Reported measurements

- Zn (for In, along c, 444 to 689 K): activation energy of diffusion (lab-measured) 80 kJ/mol
- Fe (γ, for C): activation energy of diffusion (lab-measured) 138 kJ/mol
- Ni46.8Al53.2 (Pm-3m, B2, for Ni, 1050 to 1500 K): activation energy of diffusion (lab-measured) 287 kJ/mol
- Si (for Bi, 1463 to 1667 K): activation energy of diffusion (lab-measured) 371 kJ/mol
- NaAl11O17 (for Na): activation energy of diffusion (lab-measured) 16 kJ/mol
- Fe (γ, for Mn): activation energy of diffusion (lab-measured) 283 kJ/mol
- Ni (Fm-3m, fcc, for Ce, 1173 to 1273 K): activation energy of diffusion (lab-measured) 254 kJ/mol
- KBr (for Br, 670 to 970 K): activation energy of diffusion (lab-measured) 196 kJ/mol
- Th (alpha, for N, 1173 to 1763 K): activation energy of diffusion (lab-measured) 94 kJ/mol
- Ti3Al (P63/mmc, α2, DO19, for Ti): activation energy of diffusion (lab-measured) 288 kJ/mol
- CdMg3 (disordered, for Cd, 428 to 554 K): activation energy of diffusion (lab-measured) 54 kJ/mol
- KAl3(SO4)2(OH)6 (alunite, hydrothermal, 0.1-100 MPa H2O, for H, 373 to 573 K): activation energy of diffusion (lab-measured) 26 kJ/mol
- W (for Nb, 1578 to 2640 K): activation energy of diffusion (lab-measured) 576 kJ/mol
- Au (fcc, for Au, 1031 to 1333 K): activation energy of diffusion (lab-measured) 174 kJ/mol
- Zr0.9946Sn0.0054 (for Sn, 1273 to 1523 K): activation energy of diffusion (lab-measured) 180 kJ/mol
- Ni (interdiffusion, dilute limit, for Cu, 1038 to 1339 K): activation energy of diffusion (lab-measured) 258 kJ/mol